Laboratory data

compound	Grüneisen parameter (experimental)
NaCl (from thermal expansion, compressibility and heat capacity)	1.51
Mg2SiO4 (α (olivine), 300 K)	1.2
EuF2 (Fm-3m, fluorite, thermodynamic, from thermal expansion, compressibility and specific heat)	1.17
CaF2 (Fm-3m, fluorite, thermodynamic, from thermal expansion, compressibility and specific heat)	1.68